formula & method & Néel temperature [K] \\
\hline
La0.95Sr0.05MnO3 & experiment & 139 \\
TbAl (Pbcm) & experiment & 72 \\
YbBa2Cu3O7 (Yb sublattice ordering, oxygen slightly deficient) & experiment & 0.4 \\
EuTe & experiment & 9.81 \\
BiFeO3 (G-type) & experiment & 647 \\
Eu0.55Y0.45MnO3 (onset of collinear spin density wave) & experiment & 46 \\
Tb0.5Eu0.5MnO3 (Pnma, ceramic, orthorhombic perovskite, from deviation from Curie-Weiss law) & experiment & 50 \\
RbFeSe2 & experiment & 248 \\
GdCu6Al6 (I4/mmm, ThMn12 type) & experiment & 21 \\
PrVO3 (distorted perovskite, V sublattice) & experiment & 135 \\
YBa2(Cu0.9Fe0.1)3O6.1 (Cu(2) site order, Fe-57 probe) & experiment & 415 \\
Dy (upper transition, ferromagnetic at lower temperature) & experiment & 179 \\